Laboratory data

SiO2 (P42/mnm, stishovite, average, sixfold-coordinated Si, for Si-O) by measurement -> bond length 1.8 Å
PtI3 (average, Pt(II) site, for Pt-I) by measurement -> bond length 2.6 Å